Experimental results

Co (from saturation magnetization) by measurement -> saturation moment per atom 1.72 μB
GdCo2 (Fd-3m, MgCu2 type) by measurement -> saturation moment per atom 1.6 μB